Reported measurements

NaB(OH)4(H2O)2 (mean over BO4 tetrahedra, for B-O) | experimental | bond length 1.476 Å
N2H4(H2O) (solid, for N-N) | experimental | bond length 1.447 Å
Ti2O3 (corundum, for Ti-O) | experimental | bond length 2.03 Å
TiO2 (anatase, for Ti-O) | experimental | bond length 1.95 Å
S (normal single bond, various forms of elemental sulfur, for S-S) | experimental | bond length 2.06 Å
SrPd3O4 (Pm-3n, NaPt3O4 type, for Pd-Pd) | experimental | bond length 2.913 Å
BaFe2O4 (Cmc21, orthorhombic, for Fe-O) | experimental | bond length 1.8842 Å
BaFeSi4O10 (gillespite, shorter of two Ba-O distances, for Ba-O) | experimental | bond length 2.73 Å